Reported measurements

According to lab measurements, SiO2 (amorphous, fused silica, fiber, 99.7 wt% SiO2) has a linear thermal expansion coefficient of 0.54 10⁻⁶/K.